Experimental results

compound	formation enthalpy (lab-measured) [kcal/mol]
CoAl4 (298 K)	-38.5
B2O3 (amorphous, glass, 298 K)	-299.84
NiBr2(H2O)3 (298 K)	-274
TcO2 (298 K)	-103.5
CaH2 (298 K)	-46.2
SrSO4 (celestite, 298 K)	-345.3
SrSe (298 K)	-92.2
CaCl2(H2O)6 (298 K)	-623.15
BaSe (298 K)	-94
Rb2UO4 (298 K)	-452
YBi (Fm-3m, NaCl type)	-44
ZnSO4(H2O)6 (bianchite, 298 K)	-663.83
Ca2Mg5Si8O22(OH)2 (tremolite)	-2951.5
AuPb2 (298 K)	-1.5
NaHg4 (298 K)	-21.2
HfF4 (298 K)	-461.4